Experimental results

When SiO2 (amorphous, mean coefficient, 273 to 373 K) is measured, the linear thermal expansion coefficient is 0.5 10⁻⁶/K. Researchers measured BaB2O4 (beta, in the basal plane, 298 K) and found that its linear thermal expansion coefficient is 4 10⁻⁶/K. When W (773 K) is measured, the linear thermal expansion coefficient is 4.7 10⁻⁶/K. Researchers measured TaC0.82 (298 to 1273 K) and found that its linear thermal expansion coefficient is 6.5 10⁻⁶/K.